Values from experiment

[measured] ThPb3 (Pm-3m, powder, L12, 298 K): unit cell = a = 4.856 Å
[measured] KH2PO4 (I-42d, tetragonal, 132 K): unit cell = c = 6.919 Å